Measured properties

Task: give the experimental result for GaAs (F-43m, sphalerite, heat of atomization from formation and evaporation heats).
Answer: cohesive energy 151.7 kcal/mol

Task: give the experimental result for Si (enthalpy of atomisation at 298 K, 298 K).
Answer: cohesive energy 106 kcal/mol

Q: What cohesive energy has been measured for Rb (bcc, enthalpy of atomization at 298 K, 298 K)?
A: 19.5 kcal/mol.

Task: give the experimental result for MgB2 (derived from the formation enthalpy).
Answer: cohesive energy 323.3 kcal/mol

Q: What cohesive energy has been measured for TlBr (experimental atomization energy per formula unit)?
A: 111.5 kcal/mol.

Task: give the experimental result for Rb2S (Fm-3m, antifluorite).
Answer: cohesive energy 189 kcal/mol

Q: What cohesive energy has been measured for GaP (four-coordinate structure)?
A: 163 kcal/mol.

Q: What cohesive energy has been measured for K (heat of atomization at 25 C, 298 K)?
A: 21.5 kcal/mol.